Experimental results

When TlS (R-3m, polycrystal, α-NaFeO2 type (TlS II), to distorted α-NaFeO2 type (TlS III), on compression; reverse at 5.5 GPa, 298 K) is measured, the transition pressure is 10 GPa.
Researchers measured BaO (P63/mmc, NiAs type, to PH4I structure, 298 K) and found that its transition pressure is 15 GPa.
Researchers measured KCa2Nb3O10 (powder, orthorhombic layered perovskite, to unspecified high-pressure phase, no pressure medium, 298 K) and found that its transition pressure is 13.5 GPa.
When InN (P63mc, wurtzite, to rock-salt, on uploading) is measured, the transition pressure is 12.1 GPa.